formula	optical gap (experimental) [eV]
Bi2O3 (film, direct Tauc plot; sputtered at 60 W, annealed at 300 C in air, 582.5 nm thick, Tauc plot)	3.1
CdS (film, direct allowed transition, Tauc plot)	2.39
As2S3 (amorphous, Tauc extrapolation, optical absorption, 298 K)	2.32
BaS (Fm-3m, NaCl type, absorption edge, 300 K)	3.49
C (film, diamond-like amorphous carbon, pulsed laser-arc, deposited at 350 C, 20% sp3, graphitised)	0.36
SnS (film, orthorhombic, indirect, chemical bath deposited at 40 °C, pH 11)	1.1
CdAs2 (tetragonal, E parallel to c, n-type, optical absorption, along c, 297 K)	1.0
AgInSnSe4 (298 K)	0.94